Experimental results

compound, source, defect level above the valence band [meV]
"AlN (acceptor, for Mg)", experimental, 530